Reported measurements

TiO2 (P42/mnm, rutile, white light, natural mineral, mean value) was studied experimentally, and its reflectance equals 20.2 %.

As measured, Au (at 589 nm, largest of several measurements, 300 K) is found to have a reflectance of 85 %.

As measured, HgSb4S8 (C2/c, at 400 nm, livingstonite, R2, maximum for polarised light) is found to have a reflectance of 42.2 %.

As measured, Ge (at 206.6 nm) is found to have a reflectance of 65.3 %.

As measured, Pb2Mn2Si2O9 (Pbcn, at 640 nm, kentrolite, R1, minimum reflectance direction) is found to have a reflectance of 12.5 %.

As measured, PbMoO4 (at 600 nm, wulfenite, along c) is found to have a reflectance of 16.05 %.

CuNiSbS3 (P212121, at 700 nm, lapieite, R2, polished section) was studied experimentally, and its reflectance equals 39.5 %.

As measured, Pb4FeSb6S14 (at 625 nm, jamesonite, mean over grains, unpolarised, in air) is found to have a reflectance of 33.7 %.

As measured, Mg (at 10600 nm, listed for 9-11 um band) is found to have a reflectance of 93 %.

NiAs2 (Pnnm, at 700 nm, rammelsbergite, R1, polished section) was studied experimentally, and its reflectance equals 55.4 %.

Ag4SeS (at 700 nm, aguilarite, natural mineral) was studied experimentally, and its reflectance equals 29.1 %.

As measured, LiF (at 250 nm) is found to have a reflectance of 3 %.

C (at 193 nm, diamond) was studied experimentally, and its reflectance equals 24.432 %.

TlAsS2 (P21/c, lorandite, red light) was studied experimentally, and its reflectance equals 20 %.

As measured, HgS (at 625 nm, cinnabar, mean over grains, unpolarised light, polished ore section) is found to have a reflectance of 25.7 %.

Pb5Sb8S17 (C2/c, at 580 nm, plagionite, R1, lower reflectance of anisotropic section) was studied experimentally, and its reflectance equals 33.2 %.

As measured, Cu12As4S13 (I-43m, at 640 nm, tennantite) is found to have a reflectance of 24.8 %.

CoAl (Pm-3m, at 290 nm, CsCl structure, polished and annealed, hemispherical collection, 298 K) was studied experimentally, and its reflectance equals 38 %.

Ti (at 2000 nm, polished surface) was studied experimentally, and its reflectance equals 61 %.

LiF (at 12600 nm) was studied experimentally, and its reflectance equals 1.6 %.

As measured, Rh (at 1400 nm) is found to have a reflectance of 86 %.

PdCu3 (P4mm, at 546 nm, nielsenite) was studied experimentally, and its reflectance equals 60.85 %.

As measured, Co (at 350 nm) is found to have a reflectance of 53 %.

As measured, Cr (at 300 nm, bcc) is found to have a reflectance of 67 %.

Pb9Sb8S21 (C2/c, at 640 nm, R1 polarisation) was studied experimentally, and its reflectance equals 33.4 %.

IrAs2 (P21/c, at 650 nm, iridarsenite, R2, natural grain with minor Ru) was studied experimentally, and its reflectance equals 44 %.

SrTiO3 (at 589 nm, cubic) was studied experimentally, and its reflectance equals 16.7 %.

As measured, Pt (at 600 nm) is found to have a reflectance of 65.4 %.

Pb3Bi2S6 (at 622 nm, xilingolite, R2, higher of two polarised values) was studied experimentally, and its reflectance equals 43.3 %.

As measured, MgZn2 (at 500 nm) is found to have a reflectance of 85 %.

Ag3AsS3 (proustite, white light (3050 K source), relative to pyrite 54.5%, mean over orientations, 298 K) was studied experimentally, and its reflectance equals 26.4 %.

As measured, Ni3S2 (heazlewoodite, polished ore mineral, visible light, rounded) is found to have a reflectance of 52.5 %.